Laboratory data

[experimental] Co0.211Ni0.789 (polycrystal, contains 0.1-0.2 Mg, for Co, 1433 to 1683 K): activation energy of diffusion = 255.8 kJ/mol
[experimental] Co0.5Ni0.5 (polycrystal, for Fe, 1273 to 1523 K): activation energy of diffusion = 320.3 kJ/mol
[experimental] Zn (for Ag, along c, 544 to 686 K): activation energy of diffusion = 108.9 kJ/mol
[experimental] ThO2 (Fm-3m, fluorite, lattice diffusion, selected from tracer data, for Th): activation energy of diffusion = 625 kJ/mol